Experimental results

CdS (hexagonal, 6mm) by measurement -> band gap 2.47 eV
BiOF (direct) by measurement -> band gap 3.6 eV
(Ga2Se3)5(Ce2Se3) (solid solution 5Ga2Se3-Me2Se3) by measurement -> band gap 1.3 eV
K0.8Hg3.6Sn2S8 (β) by measurement -> band gap 2.78 eV
InSb (approximate value, 77 K) by measurement -> band gap 0.22 eV
MgO (bulk value, approximate) by measurement -> band gap 7.8 eV
Cu2S (orthorhombic chalcocite, indirect, 300 K) by measurement -> band gap 1.2 eV
CuIn3Se5 by measurement -> band gap 1.23 eV
ZnTe (77 K) by measurement -> band gap 2.38 eV
BaGa4Se7 (direct) by measurement -> band gap 2.73 eV
ZnSnAs2 (I-42d, chalcopyrite, direct, 300 K) by measurement -> band gap 0.73 eV
AlN (film, 4H, approximate value, epitaxial layer on 4H-SiC, reflectance spectra, 298 K) by measurement -> band gap 5.9 eV
P (film, black phosphorus, direct, multilayer or thin film, approximate) by measurement -> band gap 0.3 eV
Cu2O (direct) by measurement -> band gap 2.1 eV
SrNbO2N (perovskite) by measurement -> band gap 1.9 eV
V4O7 (insulating phase, below metal-insulator transition) by measurement -> band gap 0.15 eV
AgNbO3 (perovskite, approximate value) by measurement -> band gap 2.7 eV
CdTe (approximate, 298 K) by measurement -> band gap 1.5 eV
ZnO (bulk material) by measurement -> band gap 3.37 eV
SiC (P63mc, 6H, 300 K) by measurement -> band gap 2.86 eV
HgS (α (cinnabar), direct, 298 K) by measurement -> band gap 2.03 eV
InP (zincblende, direct, 0 K) by measurement -> band gap 1.42 eV
GaTe by measurement -> band gap 1.7 eV
Al2O3 (film, plasma oxidation of Al, XPS) by measurement -> band gap 7.0 eV